Laboratory data

| composition | refractive index, experimental |
|---|---|
| CaB2O4(H2O)6 (at 589 nm, middle principal value) | 1.511 |
| FePO4(H2O)2 (at 589 nm, strengite, least principal value) | 1.708 |
| Nd2(SO4)3(H2O)5 (at 589 nm, greatest principal value) | 1.608 |
| SrCrO4 | 2.01 |
| LiNbO3 (R3c, at 600 nm, 0.5 wt% MgO added, along c, 298 K) | 2.2083 |
| LiNbO3 (at 623.4 nm, doped with 5 mol% MgO, Li/Nb = 0.946 (congruent melt), in the basal plane) | 2.284 |
| Au (film, at 700 nm) | 0.131 |
| Ca0.57Fe1.59Mg0.81Mn0.03Al2Si3O12 (Ia-3d, at 589 nm, garnet, natural garnet, composition from end-member percentages) | 1.78 |
| TiO2 (film, at 550 nm, reactively evaporated from TiO reused 10 times, W boat, substrate 400 C, 0.7 wt% WO3) | 2.4 |
| Al2O3 (R-3c, at 104384 nm, sapphire, along c) | 3.4766 |
| SiO2 (amorphous, film, thermal oxide on Si with back-side abrasive getter) | 1.446 |
| Re (at 443 nm, in the basal plane) | 3.57 |
| Na2Al2Si3O10(H2O)2 (at 589 nm, natrolite, least principal value, 298 K) | 1.48 |
| NaMn2(Si3BO9)(OH)2(H2O)2 (P-1, at 589 nm, nolzeite, least principal value) | 1.616 |
| SnO2 (at 589 nm, cassiterite, in the basal plane) | 2.0006 |
| (NH4)2PtCl6 (Fm-3m, at 589 nm, I1_1 cubic) | 1.95 |
| Al(OH)3 (gibbsite, orientation-averaged, visible, relative to air) | 1.57 |
| PbTe (film) | 5.1 |
| Pt(NH3)2ClNO2 (at 589 nm, trans isomer, greatest principal value) | 1.79 |
| Na2CO3(H2O)10 (C2/c, at 589 nm, natron, greatest principal value) | 1.44 |
| GaAs (8-12 um infrared band) | 3.28 |
| Na3AsS4(H2O)8 (single listed value) | 1.6802 |
| La2O3 (film, at 2000 nm, substrate at about 300 C) | 1.86 |
| MgTh(NO3)6(H2O)8 (at 589 nm, middle principal value) | 1.525 |
| Cu(UO2)2(SO4)2(OH)2(H2O)6 (at 589 nm, johannite, Colorado specimen, middle principal value) | 1.597 |
| SiO2 (at 200 nm, quartz) | 1.649 |
| TiO2 (I41/amd, anatase) | 2.52 |
| KNO3 (at 589.3 nm, niter, middle principal value, 293 K) | 1.5056 |
| Te (at 4000 nm, in the basal plane) | 4.9 |
| K3Li2Nb5O15 (at 675 nm, in the basal plane, 298 K) | 2.2631 |
| MnO(OH) (P21/c, at 589 nm, manganite, least principal value) | 2.25 |
| KCl (mid-IR optics) | 1.46 |